With a forbidden gap of 8.0 eV, CdF₂ is an insulator.

The forbidden gap of InF₃ is approximately 8.2 eV.